Reported measurements

Measurements on Pb3SO6 (γ, orthorhombic, 973 K) yield a unit cell of b = 11.957 Å. By experiment, one obtains for SnSe (orthorhombic, layered distorted rock salt) a unit cell of a = 11.49 Å, b = 4.44 Å, c = 4.135 Å. By experiment, one obtains for Nb0.4Os0.6 (I-43m, α-Mn) a unit cell of a = 9.685 Å. Measurements on Fe (Fm-3m, γ) yield a unit cell of a = 3.647 Å. Measurements on Be3Al2Si6O18 (P6/mcc, beryl, anhydrous, synthetic) yield a unit cell of a = 9.212 Å, c = 9.187 Å. Measurements on TiN (fcc, 298 K) yield a unit cell of a = 4.242 Å. Measurements on Cl (Cl type, solid chlorine, measurement temperature uncertain) yield a unit cell of a = 6.24 Å, b = 4.48 Å, c = 8.26 Å. By experiment, one obtains for Cs2Zn3S4 (Cs2Mn3S4 type) a unit cell of a = 5.823 Å, b = 11.283 Å, c = 13.935 Å. By experiment, one obtains for (LaF3)0.99(SrF2)0.01 (ceramic, tysonite) a unit cell of a = 7.2 Å, c = 7.377 Å. Measurements on Hf (cph) yield a unit cell of a = 3.19 Å. Measurements on AgGaGeSe4 (tetragonal, reported as a compound, later found to be a solid solution) yield a unit cell of a = 5.826 Å, c = 10.382 Å. By experiment, one obtains for ThRh (CrB type) a unit cell of a = 3.866 Å, b = 11.24 Å, c = 4.22 Å. By experiment, one obtains for K2SrCo(NO2)6 (J2_1 or related structure) a unit cell of a = 10.23 Å. By experiment, one obtains for AgPbBiTe3 (cubic) a unit cell of a = 6.306 Å. Measurements on (NH4)2PoCl6 (Fm-3m) yield a unit cell of a = 10.35 Å. By experiment, one obtains for Mg0.648Mn0.162Fe2.190O4 (Fd-3m, ceramic, spinel, annealed in CO2 at 1280 C, quenched from 900 C, oxygen content 4+gamma) a unit cell of a = 8.412 Å. By experiment, one obtains for SiC (β, face-centered cubic) a unit cell of a = 4.359 Å. Measurements on AuPb2BiTe2S3 (buckhornite) yield a unit cell of c = 9.331 Å. By experiment, one obtains for CsBr (Pm-3m, B2) a unit cell of a = 4.296 Å. Measurements on (La0.20Sm0.20Dy0.21Er0.20Nd0.19)2O3 (powder, B-type monoclinic, annealed at 1100 C) yield a unit cell of a = 14.242 Å, b = 3.615 Å, c = 8.857 Å. Measurements on NiCr2O4 (tetragonal distorted spinel) yield a unit cell of a = 8.248 Å, c = 8.454 Å. By experiment, one obtains for HAl(UO2)4(PO4)4(H2O)16 (sabugalite, monoclinic) a unit cell of a = 19.426 Å, b = 9.843 Å, c = 9.85 Å. Measurements on Er (P63/mmc, hcp, along c) yield a unit cell of c = 5.585 Å. Measurements on Ga5Ni8Zn36 (P-43m, cubic) yield a unit cell of a = 8.848 Å. By experiment, one obtains for Ag70Au5Sb25 (powder, Cu3Ti type) a unit cell of a = 2.964 Å, b = 5.166 Å, c = 4.796 Å. By experiment, one obtains for Co3S4 (Fd-3m, spinel) a unit cell of a = 9.4 Å. Measurements on Tl8.25Sn1.75Te6 (powder, tetragonal, 298 K) yield a unit cell of a = 8.81 Å, c = 13.001 Å. By experiment, one obtains for BaNaPO4 (P-3m1) a unit cell of a = 5.65 Å. By experiment, one obtains for K3(NH3)C60 (orthorhombic) a unit cell of a = 14.97 Å, b = 14.895 Å, c = 13.687 Å. By experiment, one obtains for FePt3 (Pm-3m, AuCu3 I type (L1_2)) a unit cell of a = 3.858 Å. By experiment, one obtains for Ca5Si6O17(H2O)5 (tobermorite 11A MDO1, F2dd setting) a unit cell of a = 11.265 Å, b = 7.386 Å, c = 44.97 Å. By experiment, one obtains for Cs(B2P2O8(OH)) (monoclinic) a unit cell of a = 6.827 Å, b = 12.368 Å, c = 9.006 Å.